Reported measurements

| formula | refractive index, experimental |
|---|---|
| NH4Fe(SO4)2(H2O)12 (at 656 nm, alum, 280 to 293 K) | 1.4815 |
| K2La(NO3)5(H2O)2 (at 1050 nm, greatest principal value) | 1.5475 |
| Na3AsO4(H2O)12 (at 589 nm, in the basal plane, 298 K) | 1.457 |
| TiO2 (film, evaporated from Ti3O5 at 0.15 nm/s, 300 C substrate) | 2.18 |